{"formula": "MnS (β)", "source": "experimental", "magnetic order": "antiferromagnetic"}
{"formula": "RbMnF3 (Pm-3m, cubic, G-type)", "source": "experimental", "magnetic order": "antiferromagnetic"}
{"formula": "BaTbO3 (Pnma, perovskite)", "source": "experimental", "magnetic order": "antiferromagnetic"}
{"formula": "Fe2Cr0.95Mn0.05Al (Pm-3m, polycrystal, B2, arc-melted, chemically disordered)", "source": "experimental", "magnetic order": "ferromagnetic"}
{"formula": "Y3Ga1.5Fe3.5O12 (Ia-3d, garnet)", "source": "experimental", "magnetic order": "ferrimagnetic"}
{"formula": "Ni2MnGa0.5Al0.5 (Pm-3m, B2, quenched from above the B2-L2_1 ordering temperature)", "source": "experimental", "magnetic order": "antiferromagnetic"}
{"formula": "CoTiSn (F-43m, C1_b half-Heusler)", "source": "experimental", "magnetic order": "ferromagnetic"}
{"formula": "CsNiF3 (hexagonal, ferromagnetic planes coupled antiferromagnetically)", "source": "experimental", "magnetic order": "antiferromagnetic"}
{"formula": "La0.5Sr0.5MnO3 (film, epitaxial on LaAlO3, compressive strain, C-type, insulating)", "source": "experimental", "magnetic order": "antiferromagnetic"}
{"formula": "CoFeF5(H2O)2 (inverse weberite, frustrated, noncollinear)", "source": "experimental", "magnetic order": "ferrimagnetic"}
{"formula": "Mn2SiO4", "source": "experimental", "magnetic order": "antiferromagnetic"}
{"formula": "BiFeO3 (R3c, rhombohedral perovskite, G-type, canted, incommensurate spin cycloid)", "source": "experimental", "magnetic order": "antiferromagnetic"}
{"formula": "Mn2Au (I4/mmm, MoSi2 type)", "source": "experimental", "magnetic order": "antiferromagnetic"}
{"formula": "Cu2MnSn (Heusler, ordered Fe3Al type)", "source": "experimental", "magnetic order": "ferromagnetic"}
{"formula": "La2Sr2MnCoO8 (I4/mmm, K2NiF4 type)", "source": "experimental", "magnetic order": "ferromagnetic"}
{"formula": "FeBr2 (P-3m1, metamagnet)", "source": "experimental", "magnetic order": "antiferromagnetic"}
{"formula": "NaFe3(SO4)2(OH)6 (R-3m, jarosite)", "source": "experimental", "magnetic order": "antiferromagnetic"}
{"formula": "Gd2.7La0.3Fe5O12 (Ia-3d, garnet)", "source": "experimental", "magnetic order": "ferrimagnetic"}
{"formula": "GdAlO3 (Pnma, distorted perovskite)", "source": "experimental", "magnetic order": "antiferromagnetic"}
{"formula": "Ca2FeReO6 (double perovskite)", "source": "experimental", "magnetic order": "ferrimagnetic"}
{"formula": "Sr0.56Ba0.44MnO3 (P4mm, tetragonal perovskite, G-type)", "source": "experimental", "magnetic order": "antiferromagnetic"}
{"formula": "Fe2O3 (γ (maghemite), defect spinel)", "source": "experimental", "magnetic order": "ferrimagnetic"}
{"formula": "HoMnO3 (Pnma, orthorhombic perovskite)", "source": "experimental", "magnetic order": "antiferromagnetic"}
{"formula": "UOTe (P4/nmm, PbFCl type, + - stacking of ferromagnetic (001) planes)", "source": "experimental", "magnetic order": "antiferromagnetic"}
{"formula": "EuB5.79C0.21 (spiral order found at nearby x = 0.20)", "source": "experimental", "magnetic order": "antiferromagnetic"}
{"formula": "Fe2O3 (hematite, weak net moment)", "source": "experimental", "magnetic order": "antiferromagnetic"}
{"formula": "La(Fe0.91Al0.09)13 (Fm-3c, NaZn13 type)", "source": "experimental", "magnetic order": "antiferromagnetic"}
{"formula": "PrNiO3 (orthorhombic)", "source": "experimental", "magnetic order": "antiferromagnetic"}
{"formula": "Fe0.2Cu0.8 (polycrystal, fcc, nanocrystalline, mechanically alloyed metastable solid solution)", "source": "experimental", "magnetic order": "ferromagnetic"}
{"formula": "MgFe2O4 (Fd-3m, spinel)", "source": "experimental", "magnetic order": "ferrimagnetic"}
{"formula": "PuPd3 (Pm-3m, AuCu3 type)", "source": "experimental", "magnetic order": "antiferromagnetic"}
{"formula": "Au2MnAl (Fm-3m, L21)", "source": "experimental", "magnetic order": "ferromagnetic"}